Laboratory data

## CaF2 (anion Frenkel formation enthalpy, for F, 910 to 1100 K)
Measured results
Frenkel pair formation energy: 2.8 eV

## AgCl (for Ag)
Measured results
Frenkel pair formation energy: 1.4 eV

## AgBr (Fm-3m, rocksalt, Debye-Hückel defect interactions included, for Ag)
Measured results
Frenkel pair formation energy: 1.1 eV

## AgBr (Fm-3m, rocksalt, enthalpy, cation Frenkel pair, for Ag)
Measured results
Frenkel pair formation energy: 1.3 eV

## AgBr (cation Frenkel defect, formation enthalpy, for Ag, 443 to 518 K)
Measured results
Frenkel pair formation energy: 1.1 eV